Experimental results

Task: give the experimental result for Zr0.97In0.06O2.03 (ceramic, tetragonal, 3 mol% In2O3, for O).
Answer: activation energy of ionic conduction 0.79 eV

Task: give the experimental result for AgI (α, for Ag).
Answer: activation energy of ionic conduction 0.05 eV